{"formula": "Ga0.5In0.5P (film, PL peak energy, CuPt-type ordered layer grown without Sb, photoluminescence, 20 K)", "source": "experimental", "band gap [eV]": 1.84}
{"formula": "Ag2S (α, monoclinic)", "source": "experimental", "band gap [eV]": 1.3}
{"formula": "Cu2CdSnS4 (I-42m, stannite, direct)", "source": "experimental", "band gap [eV]": 1.29}
{"formula": "SnSe (orthorhombic, indirect, 77 K)", "source": "experimental", "band gap [eV]": 0.95}
{"formula": "Mg2Sn (298 K)", "source": "experimental", "band gap [eV]": 0.21}
{"formula": "GaAs (bulk PL peak energy, photoluminescence, 300 K)", "source": "experimental", "band gap [eV]": 1.42}
{"formula": "TiO2 (C2/m, bronze, TiO2(B))", "source": "experimental", "band gap [eV]": 3.15}
{"formula": "ZnP2 (black modification (type 2), from C exciton series, E parallel to c, exciton series, 2 K)", "source": "experimental", "band gap [eV]": 1.6}
{"formula": "CdSe (film, hexagonal, CdCl2-treated sputtered polycrystalline film, from PL peak, photoluminescence)", "source": "experimental", "band gap [eV]": 1.71}
{"formula": "CdS (direct, 300 K)", "source": "experimental", "band gap [eV]": 2.43}
{"formula": "CdGeP2 (chalcopyrite, direct, lowest interband transition A)", "source": "experimental", "band gap [eV]": 1.72}
{"formula": "BaGeOS2 (orthorhombic)", "source": "experimental", "band gap [eV]": 4.1}
{"formula": "CdSe (hexagonal, point group 6mm, direct, 298 K)", "source": "experimental", "band gap [eV]": 1.67}
{"formula": "InN (direct, 300 K)", "source": "experimental", "band gap [eV]": 0.7}
{"formula": "SrGeOSe2 (orthorhombic)", "source": "experimental", "band gap [eV]": 3.16}
{"formula": "CuGaS2 (direct, 298 K)", "source": "experimental", "band gap [eV]": 2.53}
{"formula": "WS2 (bulk)", "source": "experimental", "band gap [eV]": 1.4}
{"formula": "EuO (Fm-3m, rocksalt)", "source": "experimental", "band gap [eV]": 1.1}
{"formula": "Ga2Te3 (α, indirect, forbidden transition, optical, 300 K)", "source": "experimental", "band gap [eV]": 0.94}
{"formula": "InSb (F-43m, sphalerite, 298 K)", "source": "experimental", "band gap [eV]": 0.17}
{"formula": "Ru2Si3 (LT, thermal gap, approximate)", "source": "experimental", "band gap [eV]": 0.7}
{"formula": "Ag2S (α, high-temperature phase, above 177 C, near-stoichiometric)", "source": "experimental", "band gap [eV]": 0.4}
{"formula": "AlAs (indirect, near 0 K, 0 K)", "source": "experimental", "band gap [eV]": 2.23}
{"formula": "ZnS (F-43m, zincblende, 4.2 K)", "source": "experimental", "band gap [eV]": 3.8}